Reported measurements

[measured] ZrSiO4 (I41/amd, zircon, natural crystal, minor impurities): density = 4.658 g/cm³
[measured] Sb2O3 (senarmontite, natural mineral, specific gravity): density = 5.5 g/cm³
[measured] SiC (ceramic, sintered plate): density = 3.219 g/cm³
[measured] ReAl6: density = 5.1 g/cm³
[measured] OsO2 (brown form, 294.55 K): density = 11.37 g/cm³
[measured] AgGaSnSe4 (tetragonal, calculated from X-ray cell): density = 5.419 g/cm³
[measured] PbSn4S5 (montesite, natural, massive; species status uncertain): density = 5.66 g/cm³
[measured] Tb2O3: density = 7.87 g/cm³
[measured] BaGe2 (Pnma, orthorhombic BaSi2 type): density = 5.14 g/cm³
[measured] NH4F (solid, 298 K): density = 1.015 g/cm³
[measured] MgAl2O4 (Fd-3m, spinel, calculated from X-ray cell): density = 3.581 g/cm³
[measured] Cu3(CO3)2(OH)2 (azurite, from specific gravity): density = 3.77 g/cm³